Values from experiment

composition & method & bond length [Å] \\
\hline
Na2Ca3Al2F14 (verneite, longer set of three bonds, for Al-F) & experiment & 1.8 \\
Mg2SiO4 (Pnma, olivine, mean over the M2 octahedron, for Mg-O) & experiment & 2.1 \\
Nb3Sn (Pm-3n, A15, along the Nb chains, for Nb-Nb) & experiment & 2.6 \\
Nd2O3 (La2O3 type, mean M-O distance, seven-coordinate metal, for Nd-O) & experiment & 2.5 \\
C (wurtzite, average over the four bonds, for C-C) & experiment & 1.5 \\
BaNiO2 (for Ni-O) & experiment & 2 \\
SmBa2Cu3O7 (Pmmm, orthorhombic, rare earth to O(3) bond, for Sm-O) & experiment & 2.4 \\
MgO (Fm-3m, NaCl type, for Mg-O) & experiment & 2.1 \\
Pu5Ru3 (I4/mcm, W5Si3 type, for Pu-Pu) & experiment & 2.9 \\
BaU2O7 (I41/amd, tetragonal, shortest U-O bond, for U-O) & experiment & 1.8 \\
V4O7 (Magnéli, insulating phase, V1-V3 sites, insulating phase, for V-V, 120 K) & experiment & 3 \\
Eu (Im-3m, A2 (bcc), for Eu-Eu, 298 K) & experiment & 4 \\
Cs2Re3Br11 (terminal Br, out of plane, for Re-Br) & experiment & 2.5 \\
Yb3Al5O12 (garnet, tetrahedral Al site, for Al-O) & experiment & 1.8 \\
Mg2SiO4 (Pnma, forsterite, mean over Mg(2) octahedron, for Mg-O, 1873 K) & experiment & 2.2 \\
NaAlSi3O8 (high albite (feldspar), mean of 4 bonds, T2o site, for (Al0.25Si0.75)-O) & experiment & 1.6 \\
LaPtSi (I41md, LaPtSi type, for La-Pt) & experiment & 3.2 \\
CeNi5Sn (P63/mmc, for Ce-Ni) & experiment & 2.8 \\
CaMnO3 (Pnma, powder, orthorhombic perovskite, average over MnO6 octahedron, for Mn-O, 298 K) & experiment & 1.9 \\
Ni(ClO3)2(H2O)6 (Pa-3, for Cl-O) & experiment & 1.5 \\
La2O3 (Ia-3, Tl2O3 type, for La-O) & experiment & 2.4 \\
Mg2SiO4 (Pnma, forsterite, Mg(1)-O(1) bond, for Mg-O, 803 K) & experiment & 2.1 \\
Ca1.54Mn1.46Fe(PO4)3 (mean of P1 tetrahedron, for P-O) & experiment & 1.5 \\
HfSiO4 (I41/amd, hafnon, zircon type, for Si-O) & experiment & 1.6 \\
NH4ClO2 (solid, for Cl-O) & experiment & 1.6 \\
(XeF)(RuF6) (shorter of two unequal bonds, for Xe-F) & experiment & 1.9 \\
Yb2PdGe3 (P63/mmc, Lu2CoGa3 type, for Ge-Pd) & experiment & 2.5 \\
Sr2Fe0.95V0.05MoO6 (I4/m, powder, double perovskite, Mo-O(2), 4 bonds per octahedron, for Mo-O, 300 K) & experiment & 2 \\
SrCr2O7 (P42/nmc, Cr(1), bridging O, for Cr-O) & experiment & 1.7 \\
Sm2O3 (Ia-3, Mn2O3 type, mean distance, six-coordinate metal, for Sm-O) & experiment & 2.3 \\
RbIO3 (Pm-3m, perovskite, for Rb-O) & experiment & 3.2 \\
MgFe6Ge6 (P6/mmm, for Mg-Fe) & experiment & 3.2 \\